Nb3Sb is a metal, with no energy gap. How wide is the energy gap in Ga0.6In0.4Sb? It's around 0.4 eV.